Values from experiment

| compound | linear thermal expansion coefficient [10⁻⁶/K], measured |
|---|---|
| As (rhombohedral, in the basal plane, 293 K) | 1.2 |
| Mg (along c, 200 K) | 24 |
| Mn0.810Ni0.190 (well-annealed alloy, 293 K) | 29 |
| Sb (273 to 373 K) | 10 |
| Al2O3 (in the basal plane, 100 to 273 K) | 2.5 |
| Ta (fiber, 508 um diameter) | 6.5 |
| LiSrAlF6 (P-31c, lightly Cr-doped, along a) | 25 |
| Hf (polycrystal, random polycrystalline orientation, 293 to 1273 K) | 6.1 |